Values from experiment

By experiment, one obtains for Si3N4 (film, at 550 nm, reactive low-voltage ion plated, unheated substrate) a refractive index of 2.1.
Measurements on RbV(SO4)2(H2O)12 (at 589 nm, cubic) yield a refractive index of 1.5.
By experiment, one obtains for MgO (film, at 550 nm, deposited at 50 C) a refractive index of 1.7.
By experiment, one obtains for CeAl3(PO4)2(OH)6 (R-3m, at 589 nm, florencite, in the basal plane) a refractive index of 1.7.
By experiment, one obtains for NaNO2 (at 546 nm, mm2, along polar axis X2, middle principal value) a refractive index of 1.4.
Measurements on Ca3MgSi2O8 (at 589 nm, merwinite, least principal value) yield a refractive index of 1.7.
Measurements on (CaO)4(Al2O3)(H2O)7 (at 589 nm, in the basal plane) yield a refractive index of 1.6.
Measurements on TiO2 (P42/mnm, rutile, average over directions) yield a refractive index of 2.8.